Reported measurements

According to lab measurements, Au (at 600 nm) has a refractive index of 0.23. According to lab measurements, CsGa(SO4)2(H2O)12 (at 589 nm, alum) has a refractive index of 1.465. In the laboratory, KH2PO4 (at 550 nm, along c) shows a refractive index of 1.467. In the laboratory, ZnSO4(H2O) (C2/c, at 589 nm, gunningite, middle principal value) shows a refractive index of 1.576.